Measured properties

Q: What ionisation energy has been measured for AlSb ((110) face, 2e+17 carriers per cm³, p-type, 300 K)?
A: 5.22 eV.

Q: What ionisation energy has been measured for CdTe (F-43m, film, (111) face, zincblende, textured film on MoTe2, Te-terminated polar face)?
A: 5.7 eV.

Task: give the experimental result for Cs2SnI6 (approximate value).
Answer: ionisation energy 5.92 eV

Q: What ionisation energy has been measured for ZnTe?
A: 5.79 eV.

Q: What ionisation energy has been measured for N2 (solid)?
A: 14 eV.

Q: What ionisation energy has been measured for Ge (photothreshold)?
A: 4.8 eV.

Task: give the experimental result for MgO (Fm-3m, (100) face, rock-salt).
Answer: ionisation energy 6.7 eV

Task: give the experimental result for GaAs ((110) face).
Answer: ionisation energy 5.56 eV

Task: give the experimental result for Cs2Te.
Answer: ionisation energy 3.5 eV

Q: What ionisation energy has been measured for Cs2Te (photoemission threshold)?
A: 3.5 eV.

Q: What ionisation energy has been measured for Rb3Sb (film, effective photoemission threshold of photocathode)?
A: 2.2 eV.

Task: give the experimental result for BiSeI (approximate; BiOI contamination observed on sample surface).
Answer: ionisation energy 6.3 eV

Task: give the experimental result for C60 (film, fullerite, from HOMO edge).
Answer: ionisation energy 6.2 eV

Q: What ionisation energy has been measured for Mg3Sb2?
A: 3.8 eV.

Task: give the experimental result for C60 (threshold value).
Answer: ionisation energy 6.17 eV

Task: give the experimental result for Li3Bi.
Answer: ionisation energy 3.6 eV

Q: What ionisation energy has been measured for GaAs ((100) face, MBE-grown surface)?
A: 5.6 eV.

Q: What ionisation energy has been measured for GaAs ((100) face, S-passivated surface, not clean)?
A: 5.66 eV.

Q: What ionisation energy has been measured for MgO (373 K)?
A: 9 eV.

Q: What ionisation energy has been measured for Cu2O (film, anodic passive layer on Cu, photoelectric threshold)?
A: 5.15 eV.

Q: What ionisation energy has been measured for RbI?
A: 7.3 eV.

Task: give the experimental result for SiO2 (amorphous).
Answer: ionisation energy 9.4 eV

Q: What ionisation energy has been measured for CsI (photoemission threshold)?
A: 6.4 eV.

Task: give the experimental result for InAs ((110) face, 1x1 surface).
Answer: ionisation energy 5.37 eV

Task: give the experimental result for Ar (solid, bulk solid).
Answer: ionisation energy 13.9 eV

Q: What ionisation energy has been measured for Ge?
A: 4.8 eV.

Q: What ionisation energy has been measured for NaI?
A: 7.26 eV.

Task: give the experimental result for PbTiO3 (valence band maximum relative to vacuum).
Answer: ionisation energy 6.9 eV

Q: What ionisation energy has been measured for CsAu (photoemission threshold)?
A: 4 eV.

Q: What ionisation energy has been measured for NiO?
A: 5.4 eV.

Task: give the experimental result for CsI.
Answer: ionisation energy 6.45 eV

Task: give the experimental result for Si ((111) face, cleaved 2x1 surface; work function plus Fermi level position).
Answer: ionisation energy 5.15 eV